Laboratory data

Q: What density has been measured for Al2O3 (sapphire, fibre)?
A: 3.96 g/cm³.

Q: What density has been measured for Tl (listed as specific gravity)?
A: 11.85 g/cm³.